Values from experiment

GaP (optical value, 300 K) by measurement -> smallest direct gap 2.6 eV
GaP (Γ valley) by measurement -> smallest direct gap 2.9 eV
Ga2Se3 (α, sphalerite) by measurement -> smallest direct gap 2.1 eV
SnS (film, crystalline, spray deposited) by measurement -> smallest direct gap 1.32 eV
Ga0.55Al0.45As (Schottky barrier photoresponse, 300 K) by measurement -> smallest direct gap 2.0 eV
AlSb by measurement -> smallest direct gap 2.5 eV
CdO (film, direct at zone centre, approximate, X-ray emission and absorption) by measurement -> smallest direct gap 2.4 eV
Mg2Si (antifluorite, E0 transition at k = 0, tentative assignment, electroreflectance) by measurement -> smallest direct gap 2.27 eV
Si (Gamma25' to Gamma15 transition) by measurement -> smallest direct gap 3.2 eV
Si (at zone centre, 298 K) by measurement -> smallest direct gap 3.5 eV
WS2 (A exciton transition energy, exciton binding not added, 77 K) by measurement -> smallest direct gap 2.06 eV
AlSb (cubic, at the Γ point, 4.2 K) by measurement -> smallest direct gap 2.3 eV
Al0.53Ga0.47As (film, band-edge photoluminescence peak energy, composition by AES, photoluminescence, 296 K) by measurement -> smallest direct gap 2.1 eV
Al0.5In0.5P (film, 6e+17 carriers per cm³, p-type cladding layer in laser structure, photoreflectance) by measurement -> smallest direct gap 2.61 eV
Cu2S (film, γ (chalcocite), transmission and reflection, 300 K) by measurement -> smallest direct gap 1.83 eV
CdO (polycrystal, optical, degenerate n-type, annealed at 900 C, Burstein shifted, photocurrent spectroscopy) by measurement -> smallest direct gap 2.26 eV